Experimental results

composition & method & unit cell \\
\hline
MnO2 (P63/mmc, akhtenskite (ε)) & experiment & a = 2.85 Å, c = 4.48 Å \\
NbSr2SmCu2O7.95 (TaBa2LaCu2O8 type, 298 K) & experiment & a = 3.877 Å, c = 11.636 Å \\
HfRh3 (Pm-3m, Cu3Au type) & experiment & a = 3.916 Å \\
Sm2O3 (monoclinic B-type) & experiment & a = 14.22 Å, b = 3.65 Å, c = 8.91 Å \\
DyB66 (Fm-3c, YB66 type, single-phase sample) & experiment & a = 23.422 Å \\
Ti0.66Al0.34N (Fm-3m, film, B1 NaCl type) & experiment & a = 4.25 Å \\
Yb5As3 (P63/mcm, powder, Mn5Si3 type, Yb-rich composition) & experiment & a = 8.48 Å, c = 6.671 Å \\
Sm4.667S(SiO4)3 & experiment & a = 9.75 Å, c = 6.761 Å \\
SiO2 (silicalite, monoclinic, unique angle is alpha, 90.64 deg) & experiment & a = 20.17 Å, b = 19.93 Å, c = 13.42 Å \\
Al2O3 (γ, contains trace water) & experiment & a = 8.01 Å, c = 7.73 Å \\
RhF6 (powder, cubic) & experiment & a = 6.13 Å \\
Ti (293 K) & experiment & a = 2.95 Å, c = 4.683 Å \\
Sr1.76La1.24Mn2O7 (I4/mmm, Ruddlesden-Popper n=2) & experiment & a = 3.871 Å, c = 20.191 Å \\
SiF4 (I-43m, cubic) & experiment & a = 5.42 Å \\
Mg5Si6 (β″, needle precipitate in Al alloy) & experiment & a = 15.16 Å, b = 4.05 Å, c = 6.74 Å \\
ZnBaCe2S5 (tetragonal) & experiment & a = 7.91 Å, c = 13.658 Å \\